## Xe (solid, Debye-Waller temperature, diffraction, 10 K)
Experimental results
Debye temperature: 56 K

## CaF2 (Fm-3m, fluorite)
Experimental results
Debye temperature: 470 K

## PdCoO2 (from in-plane resistivity, in the basal plane, resistivity)
Experimental results
Debye temperature: 340 K

## MgAl2O4
Experimental results
Debye temperature: 860 K

## V (bulk value)
Experimental results
Debye temperature: 380 K

## ZnSnAs2 (from data near 4 K)
Experimental results
Debye temperature: 271 K

## Al (from low-temperature T^3 heat capacity, calorimetric)
Experimental results
Debye temperature: 428 K

## Be (calorimetric, 4 to 300 K)
Experimental results
Debye temperature: 1460 K

## Re (hexagonal, low-temperature value)
Experimental results
Debye temperature: 416 K

## Pb (from room-temperature mean sound velocity, elastic)
Experimental results
Debye temperature: 96 K

## As (fitted to heat capacity near half the Dulong-Petit value, calorimetric)
Experimental results
Debye temperature: 285 K

## InBi (P4/nmm, B10 tetragonal, low-temperature limit, calorimetric)
Experimental results
Debye temperature: 140 K

## TeO2 (tetragonal, from elastic constants extrapolated to 0 K, elastic)
Experimental results
Debye temperature: 232 K

## Ba8Pt2.7Ge41.7 (type-I clathrate, diffraction)
Experimental results
Debye temperature: 253 K

## Co (lattice part of heat capacity, calorimetric)
Experimental results
Debye temperature: 443 K

## In (fct, 0 K)
Experimental results
Debye temperature: 108.8 K

## Ag (from compressibility, density and Poisson's ratio, isotropic, elastic)
Experimental results
Debye temperature: 212 K

## Ti (from measurements near half the Debye temperature)
Experimental results
Debye temperature: 355 K

## Mg2Si0.4Sn0.6 (polycrystal, Sb-doped; from T3 term counting one oscillator per formula unit, calorimetric)
Experimental results
Debye temperature: 247 K

## La0.7Ba0.3MnO3 (approximate, one value quoted for both compositions, calorimetric)
Experimental results
Debye temperature: 400 K

## Li (moderate-temperature value)
Experimental results
Debye temperature: 400 K

## Th
Experimental results
Debye temperature: 163.7 K

## Nb0.58Mo0.42 (Im-3m, bcc, calorimetric)
Experimental results
Debye temperature: 340 K

## Mg (P63/mmc, hcp)
Experimental results
Debye temperature: 405 K